composition & method & Curie temperature [K] \\
\hline
CrBr3 (R-3, BiI3 type) & experiment & 32.7 \\
Er & experiment & 19.9 \\
Yb2CrSbO7 & experiment & 10 \\
Gd0.643Lu0.357 & experiment & 150 \\
UGe2 (Cmmm, ZrGa2 type) & experiment & 52 \\
Bi2CoMnO6 (double perovskite) & experiment & 95 \\
EuSe (ferromagnetic phase; also antiferromagnetic order with Neel temperature 4.6 K) & experiment & 2.8 \\
GdNiAl (upper of several magnetic transitions) & experiment & 59 \\
La0.7Ca0.15Sr0.15MnO3 & experiment & 323 \\
GdCo5 (P6/mmm, CaCu5 type) & experiment & 1030 \\
Ni(Cr0.60Fe0.40)2O4 (Fd-3m, polycrystal, cubic spinel, ferrimagnetic, at 200 Oe) & experiment & 504 \\
Fe40Ni40Si13B7 (amorphous, scaling fit to mean hyperfine field, polynomial field distribution) & experiment & 508.7 \\